Laboratory data

- TlI (288 to 298 K): density (experimental) 7.1 g/cm³
- LiNO3 (hexagonal): density (experimental) 2.4 g/cm³